Table 8. Band gap of some solids
Material	Eg (eV)
K₂FeGe₃Se₈	1.95
FeBe₂	0